{"formula": "Hg6Si2O7 (at 589 nm, greatest principal value)", "source": "experimental", "refractive index": 2.58}